Experiment gives C (Fd-3m, diamond, 293 K) a thermal conductivity of 1800 W/(m K).

Experiment gives Pt (280 K) a thermal conductivity of 71.9 W/(m K).